formula, source, Curie-Weiss temperature [K]
CrSb (approximate value), experimental, -1000
HoTiO3 (along c), experimental, -41.3
U2N3 (α), experimental, 42
TbAl3, experimental, -64
ErCuAl (Fe2P type), experimental, 3
"VI2 (P-3m1, CdI2 type, from high-temperature susceptibility)", experimental, -143
GeNi2O4 (spinel), experimental, -15
DyP, experimental, 6
NaCrS2, experimental, 30
U2Ga3 (U2Ga3 type), experimental, 19
UOSe (Curie-Weiss fit below 300 K), experimental, -10
Cs4C60, experimental, -5
"CeCu4Al8 (I4/mmm, ThMn12 type)", experimental, -17
YFe6Ge6, experimental, 108
"PrRu4Sb12 (filled skutterudite, Curie-Weiss fit above 50 K)", experimental, -11
"Rh0.99Fe0.01 (Fm-3m, fcc, matrix susceptibility subtracted)", experimental, -14
"NpNi2 (Fd-3m, cubic Laves phase (MgCu2 type))", experimental, 40
NaSmMnWO6 (P21), experimental, -43
CsNiBr3 (P63/mmc), experimental, -101
"Ni0.9086Cu0.0584Si0.0330 (fcc, modified Curie-Weiss fit with Pauli term)", experimental, 440
DyNi2B2C (in the basal plane), experimental, 25
Ho2Ti2O7 (demagnetization corrected), experimental, 1.9
"HgCr2Se4 (Fd-3m, spinel)", experimental, 192
NdScO3, experimental, -32